Ge (for In, 923 K) by measurement -> diffusion coefficient 3.2e-15 cm²/s
Ge (control sample without ultrasound, for Ga, 873 K) by measurement -> diffusion coefficient 1.7e-16 cm²/s
Zr (polycrystal, α, for Co, 929 K) by measurement -> diffusion coefficient 1.6e-08 cm²/s
Ba0.5Sr0.5Co0.8Fe0.2O3 (perovskite, tracer diffusion, 0.02 bar O2, oxygen-deficient, for O, 973 K) by measurement -> diffusion coefficient 1e-06 cm²/s